## Ba3Zn0.3Co0.7NbTaO9 (ceramic, perovskite, hexagonal cell)
Experimental results
unit cell: a = 5.776 Å, c = 7.087 Å

## Ga0.95Mn0.05As (film)
Experimental results
unit cell: a = 5.672 Å

## Y2Co17 (P63/mmc, Th2Ni17 type)
Experimental results
unit cell: a = 8.341 Å, c = 8.125 Å

## V (99.74% V, 0.1% O, 293 K)
Experimental results
unit cell: a = 3.029 Å

## K2SrNi(NO2)6
Experimental results
unit cell: a = 10.49 Å

## RuAs2 (marcasite)
Experimental results
unit cell: a = 5.41 Å, b = 6.206 Å

## Al23O27N5 (ceramic, γ-AlON)
Experimental results
unit cell: a = 7.947 Å

## (UO2)2GeO4(H2O)2
Experimental results
unit cell: a = 8.179 Å, b = 11.515 Å, c = 19.397 Å

## Mo0.11Pd0.89 (Pd-based solid solution, composition approximate)
Experimental results
unit cell: a = 3.878 Å

## Cu3VS4 (P-43m, sulvanite)
Experimental results
unit cell: a = 5.393 Å

## CeSn3 (powder, 293 K)
Experimental results
unit cell: a = 4.721 Å

## Sr2Co2O5 (brownmillerite, orthorhombic cell with ordered tetrahedral chains, Pcmb setting)
Experimental results
unit cell: a = 5.464 Å, b = 15.649 Å

## KC8
Experimental results
unit cell: a = 4.961 Å, b = 8.592 Å

## Tl2Ba2CuO6.10 (Tl2201, orthorhombic)
Experimental results
unit cell: a = 5.46 Å, b = 5.485 Å, c = 23.204 Å

## Tl1.64Ba2Ca1.87Cu3.11O10 (tetragonal, unspecified oxygen excess delta)
Experimental results
unit cell: a = 3.822 Å, c = 36.26 Å

## NH4Al(SO4)2(H2O)12 (cubic, H4_13 type)
Experimental results
unit cell: a = 12.24 Å